Experimental results

[lab-measured] Pb (zero-temperature value, 0 K): bulk modulus = 48.8 GPa
[lab-measured] Cr2AlC: bulk modulus = 166 GPa
[lab-measured] Mg3Al2Si3O12 (pyrope, garnet, with K0' = 4.5): bulk modulus = 175 GPa
[lab-measured] Y3Fe5O12 (garnet, from single-crystal stiffnesses, 298 K): bulk modulus = 163.1 GPa
[lab-measured] CaCO3 (R-3c, calcite, adiabatic, Hill average of single-crystal stiffnesses, 298 K): bulk modulus = 76.79 GPa
[lab-measured] Al (extrapolated to 0 K, 0 K): bulk modulus = 80.93 GPa
[lab-measured] Fe (α, 298 K): bulk modulus = 166.4 GPa
[lab-measured] BeO (Reuss value from measured single-crystal elastic constants, 298 K): bulk modulus = 224.4 GPa